Reported measurements

When UOTe (P4/nmm, PbFCl type) is measured, the unit cell is a = 4 Å, c = 7.49 Å.
Researchers measured Ti0.9S (hR6, high-temperature) and found that its unit cell is a = 3.42 Å, c = 26.5 Å.
Researchers measured ErGa4Ti2 (I4/mmm, powder, YbMo2Al4 type) and found that its unit cell is a = 6.706 Å, c = 5.47 Å.
Researchers measured BeRbPO4 (room-temperature form, tridymite-like) and found that its unit cell is a = 8.63 Å, b = 8.58 Å, c = 5.01 Å.
Researchers measured C12FeCl3 (second-stage graphite intercalation compound, stacking repeat distance) and found that its unit cell is c = 12.8 Å.
When Fe1.5Co0.5Nb (P63/mmc, powder, C14) is measured, the unit cell is a = 4.808 Å, c = 7.844 Å.
Researchers measured Sr3Ti2O7 (body-centred tetragonal) and found that its unit cell is a = 3.9 Å, c = 20.4 Å.
Researchers measured MgSe (Fm-3m, rock salt, 300 K) and found that its unit cell is a = 5.46 Å.
Researchers measured Ca1.85Na0.15(SiO4)0.85(BO3)0.15 (powder, α'H) and found that its unit cell is a = 6.843 Å, b = 5.455 Å, c = 9.235 Å.
Researchers measured La2CuO4.05 (tetragonal, nearly tetragonal, high-pressure oxygen synthesis, oxygen content by iodometric titration) and found that its unit cell is c = 13.195 Å.
When HfN (Fm-3m, B1 (NaCl)) is measured, the unit cell is a = 4.524 Å.
When KMg2H(PO4)2(H2O)15 (powder, triclinic cell) is measured, the unit cell is a = 6.291 Å, b = 12.245 Å, c = 6.555 Å.
Researchers measured Nd0.9Eu0.1CrO3 (polycrystal, orthorhombic perovskite) and found that its unit cell is a = 5.484 Å, b = 7.688 Å, c = 5.415 Å.
Researchers measured FeSe2 (marcasite type (ferroselite), 298 K) and found that its unit cell is a = 4.801 Å, b = 5.787 Å, c = 3.586 Å.
Researchers measured Ni8.5As3O16 (R-3m, aerugite) and found that its unit cell is a = 5.951 Å, c = 27.568 Å.
Researchers measured Er3Fe5O12 (Ia-3d, garnet) and found that its unit cell is a = 12.325 Å.